The band gap is 2.0 eV for Cs4GeP4Se12 and 2.62 eV for Cs2SnI2Cl2.